Q: What bulk plasmon energy has been measured for Bi?
A: 14 eV.

Task: give the experimental result for Ga (crystalline).
Answer: bulk plasmon energy 13.84 eV

Q: What bulk plasmon energy has been measured for Sn?
A: 13.74 eV.

Task: give the experimental result for C (amorphous, pi plasmon only, not all valence electrons).
Answer: bulk plasmon energy 6 eV

Task: give the experimental result for As (amorphous).
Answer: bulk plasmon energy 17.8 eV

Q: What bulk plasmon energy has been measured for CdTe (polycrystal)?
A: 16.5 eV.

Task: give the experimental result for Rb (at zero wave vector).
Answer: bulk plasmon energy 3.41 eV

Task: give the experimental result for C (P63/mmc, graphite, sigma + pi plasmon, all valence electrons).
Answer: bulk plasmon energy 26.8 eV

Task: give the experimental result for Ga (averaged over plasmon momenta, slightly above long-wavelength limit).
Answer: bulk plasmon energy 14 eV

Task: give the experimental result for SiO2 (α).
Answer: bulk plasmon energy 22.4 eV

Q: What bulk plasmon energy has been measured for InSb (amorphous)?
A: 13.1 eV.

Task: give the experimental result for C (diamond).
Answer: bulk plasmon energy 34 eV

Task: give the experimental result for C (graphite, pi electron plasmon, q perpendicular to c, in the basal plane).
Answer: bulk plasmon energy 7.2 eV

Task: give the experimental result for CsI (Pm-3m, CsCl structure).
Answer: bulk plasmon energy 9.8 eV

Task: give the experimental result for Ag (film, bulk plasmon peak at grain centre).
Answer: bulk plasmon energy 3.8 eV

Q: What bulk plasmon energy has been measured for Sb (film, maximum of Im(1/eps) from reflectance)?
A: 14.8 eV.

Task: give the experimental result for Ge (film, peak of -Im(1/eps) derived from optical constants).
Answer: bulk plasmon energy 16.1 eV

Q: What bulk plasmon energy has been measured for Al?
A: 15.1 eV.

Task: give the experimental result for Ag (sharp low-energy loss peak).
Answer: bulk plasmon energy 3.78 eV

Q: What bulk plasmon energy has been measured for MgO?
A: 22.6 eV.

Task: give the experimental result for YBa2Cu3O7 (low-energy charge-carrier plasmon, at zero momentum transfer, in the basal plane).
Answer: bulk plasmon energy 1.4 eV

Task: give the experimental result for C (graphite, pi plasmon only, small q, in the basal plane).
Answer: bulk plasmon energy 7 eV

Task: give the experimental result for Si (clean (111)-2x1 surface).
Answer: bulk plasmon energy 16.5 eV

Q: What bulk plasmon energy has been measured for NiO (approximate, 1200 eV primary energy)?
A: 22 eV.